Laboratory data

By experiment, one obtains for Ca5(PO4)3OH (powder, hydroxyapatite, 2p1/2, Gd3+ and Pr3+ doped, for P) a core-level binding energy of 134 eV. Measurements on K (2p3/2, relative to Fermi level, for K) yield a core-level binding energy of 294.6 eV. By experiment, one obtains for Ni (3p3/2, for Ni) a core-level binding energy of 65.7 eV. By experiment, one obtains for CsF (5p3/2, for Cs) a core-level binding energy of 12.2 eV. By experiment, one obtains for Pa (4s, for Pa) a core-level binding energy of 1387 eV. Measurements on Al2Si4O10(OH)2 (pyrophyllite, 2p, for Al) yield a core-level binding energy of 74.71 eV. Measurements on ZnO (1s, for O) yield a core-level binding energy of 530.7 eV. By experiment, one obtains for SiO2 (amorphous, Si 2p, fused quartz, C 1s reference 285.0 eV, for Si) a core-level binding energy of 103.7 eV. Measurements on LiNbO3 (R3c, 3p3/2, Ti-diffused surface after Ar+ etching, C1s = 284.58 eV, for Nb) yield a core-level binding energy of 366.08 eV. Measurements on CdF2 (Fm-3m, fluorite, 4d, charging and energy reference uncertain, for Cd) yield a core-level binding energy of 19.15 eV. Measurements on Al2O3 (O 1s, for O) yield a core-level binding energy of 531.8 eV. Measurements on Mg (2s, apparently relative to vacuum level, for Mg) yield a core-level binding energy of 92.25 eV. By experiment, one obtains for HfO2 (4d3/2, for Hf) a core-level binding energy of 223 eV. By experiment, one obtains for U (5p1/2, for U) a core-level binding energy of 257 eV. By experiment, one obtains for K2Pt(CN)4Cl2 (4f7/2, for Pt) a core-level binding energy of 76.8 eV. Measurements on SrCO3 (powder, 1s, for C) yield a core-level binding energy of 289.5 eV. Measurements on PtIn2 (3d5/2, treated at 400 °C in vacuum, for In) yield a core-level binding energy of 444 eV. By experiment, one obtains for BaTi0.96Fe0.04O3 (P4mm, ceramic, tetragonal perovskite, 2p, higher-energy peak of doublet, for Ti) a core-level binding energy of 463.42 eV. By experiment, one obtains for Cr (3p, for Cr) a core-level binding energy of 43.1 eV. Measurements on CuAu3 (4d5/2, for Au) yield a core-level binding energy of 334.7 eV. By experiment, one obtains for Ag0.75Au0.25 (3d3/2, for Ag) a core-level binding energy of 374.1 eV. Measurements on GaAs (3d, for As) yield a core-level binding energy of 40.7 eV. By experiment, one obtains for Th (4f7/2, for Th) a core-level binding energy of 333.1 eV. Measurements on BiFeO3 (Fe 2p1/2, lightly Gd-doped sample, for Fe) yield a core-level binding energy of 723.6 eV.